Experiments find that Cu3(IO3)6(H2O)2 (at 589 nm, greatest principal value) has a refractive index of 1.99. Experiments find that CaTiSiO5 (at 589 nm, titanite, greatest principal value) has a refractive index of 2.03. Experiments find that LiIO3 (at 589.6 nm, along c, 298 K) has a refractive index of 1.7406. Experiment gives FeSO4(H2O)7 (P21/c, at 589 nm, melanterite, synthetic, middle principal value) a refractive index of 1.478. Experiment gives (UO3)4(H2O)5 (at 589 nm, orthorhombic, middle principal value) a refractive index of 1.89. Experiments find that MgSO4(H2O)4 (P21/c, at 589 nm, starkeyite, least principal value) has a refractive index of 1.49. Experiment gives RbCl (at 300 nm) a refractive index of 1.549. Experiments find that Zn(NH3)2Cl2 (at 589 nm, least principal value) has a refractive index of 1.585. Experiments find that ZnS (film) has a refractive index of 2.4. Experiment gives Rb2Mn(SO4)2(H2O)6 (at 434 nm, greatest principal value, 298 K) a refractive index of 1.5015. Experiments find that SiC (at 1550 nm, approximate) has a refractive index of 2.6. Experiment gives CdS (Ag-doped scintillator) a refractive index of 2.5. Experiment gives K2MnF5(H2O) (P21/m, at 589 nm, least principal value) a refractive index of 1.406. Experiment gives Bi2U2O9(H2O)3 (at 589 nm, uranosphaerite, least principal value) a refractive index of 1.959. Experiments find that Ag3SbS3 (at 5300 nm, pyrargyrite, in the basal plane) has a refractive index of 2.758. Experiment gives K2Ca2(SO4)3 (at 589 nm, calcium langbeinite, orthorhombic, greatest principal value) a refractive index of 1.527. Experiments find that Al4Fe3(OH)6(PO4)4(H2O)2 (at 589 nm, least principal value) has a refractive index of 1.619. Experiments find that TiO2 (I41/amd, film, at 532 nm, anatase, reactive sputter deposited, 298 K) has a refractive index of 2.6. Experiment gives Pt(NH3)2(NO2)2 (isomer with NH3 trans to NH3, middle principal value) a refractive index of 1.779. Experiments find that Ta2O5 (film, at 1030 nm) has a refractive index of 2.15. Experiments find that Ca2Mn3Si3O12(OH) (at 589 nm, orientite, greatest principal value) has a refractive index of 1.794. Experiments find that C (diamond, at 3 GHz, 295 K) has a refractive index of 2.38. Experiments find that BN (F-43m, at 589 nm, zinc-blende) has a refractive index of 2.12. Experiment gives AlAs (at 850 nm) a refractive index of 2.95.